Values from experiment

HgI2 | measured | melting point 250 °C
Na2Te (Fm-3m, C1 type) | measured | melting point 1035 °C
KHg3 | measured | melting point 204 °C
Li2SO4 (fcc high-temperature phase (I)) | measured | melting point 860 °C
VN (fcc) | measured | melting point 2030 °C
In2Te3 (fcc) | measured | melting point 671 °C
Ti2O3 (hexagonal) | measured | melting point 1900 °C
ZrO2 | measured | melting point 2750 °C
Rh | measured | melting point 1970 °C
CuTi (P4/nmm, δ, CuTi type, congruent) | measured | melting point 984 °C
Li2WO4 (R-3, trigonal) | measured | melting point 742 °C
Zn(NO3)2(H2O)6 | measured | melting point 36.4 °C
YS | measured | melting point 2040 °C
CaAl4O7 | measured | melting point 1780 °C
AuSn (P63/mmc, NiAs type) | measured | melting point 419.8 °C
TaC0.98 | measured | melting point 3983 °C
Re | measured | melting point 3185 °C
B4C (fibre) | measured | melting point 2450 °C
BaGeO3 (pseudowollastonite, congruent) | measured | melting point 1250 °C
FeI2 | measured | melting point 592 °C
HgI2 | measured | melting point 255 °C
Cr2O3 (approximate) | measured | melting point 2260 °C
PCl5 (triple point) | measured | melting point 167 °C
TlCdI3 | measured | melting point 263 °C
TlSn2Cl5 | measured | melting point 207 °C
K2TeBr6 (congruent) | measured | melting point 636 °C
Sn4Co9Te4 (congruent) | measured | melting point 1147 °C
AgI (cubic) | measured | melting point 558 °C
Pt | measured | melting point 1779 °C
Mg2Si (Fm-3m, C1) | measured | melting point 1081 °C
O3 (solid, ozone) | measured | melting point -192.7 °C
Na3AlF6 | measured | melting point 1012 °C